Measured properties

Experiment gives UO2(OH)2 (orthorhombic, 298 K) a formation enthalpy of -1540 kJ/mol. Experiment gives Ni3C (hexagonal, 298 K) a formation enthalpy of 36 kJ/mol. Experiments find that Bi2O3 (298 K) has a formation enthalpy of -578 kJ/mol. Experiment gives AgTlSe (298 K) a formation enthalpy of -74 kJ/mol. Experiments find that Ga2Te3 (298 K) has a formation enthalpy of -199 kJ/mol. Experiments find that InSb (F-43m, sphalerite) has a formation enthalpy of -33 kJ/mol. Experiments find that NaHSO4 (P-1, triclinic, 298 K) has a formation enthalpy of -1100 kJ/mol. Experiment gives NH4I (cubic, 298 K) a formation enthalpy of -202 kJ/mol.